formula & method & transition pressure [kbar] \\
\hline
Fe (Im-3m, bcc, to hcp, at low temperature, approximate) & experiment & 140 \\
SmS (Fm-3m, NaCl type, to metallic gold phase, same NaCl structure) & experiment & 6.5 \\
P (rhombohedral As type, to simple cubic) & experiment & 110 \\
GaAs (to orthorhombic GaAs II, on loading, 301 K) & experiment & 172 \\
Mg2SiO4 (forsterite, to β phase (modified spinel, orthorhombic), approximate, 1073 K) & experiment & 115 \\
Te (P3121, α (trigonal), to β phase of unsolved structure, 298 K) & experiment & 40 \\
CeSb (Fm-3m, rocksalt (B1), to distorted B2) & experiment & 85 \\
GaSb (F-43m, zincblende, to beta-Sn-like tetragonal structure, 298 K) & experiment & 62 \\